Bi2Se3 (tetradymite, 298 K) by measurement -> thermal conductivity 2.7 W/(m K)
Al2O3 (manufacturer's data) by measurement -> thermal conductivity 24 W/(m K)
Ga2O3 (β, EFG-grown, along [102]) by measurement -> thermal conductivity 18.39 W/(m K)
Mg2Al4Si5O18 (ceramic, cordierite, commercial substrate) by measurement -> thermal conductivity 5 W/(m K)
Al2O3 (ceramic, 96% alumina ceramic, 298 to 573 K) by measurement -> thermal conductivity 20.9 W/(m K)
Cu (298 K) by measurement -> thermal conductivity 400 W/(m K)
Cu (electrolytic, pure, 273 K) by measurement -> thermal conductivity 395.42 W/(m K)
Bi (100 K) by measurement -> thermal conductivity 16.5 W/(m K)
Bi2Te3 (approximate, optimized thermoelectric material) by measurement -> thermal conductivity 1.5 W/(m K)
H2 (solid, normal hydrogen, 10 K) by measurement -> thermal conductivity 0.8 W/(m K)
C (amorphous, 1000 K) by measurement -> thermal conductivity 2.46 W/(m K)
Ca4GdO(BO3)3 (undoped host) by measurement -> thermal conductivity 2.1 W/(m K)